Reported measurements

As measured, Eu4Sr4Ga16Ge30 (type-I clathrate) is found to have a Curie temperature of 15 K.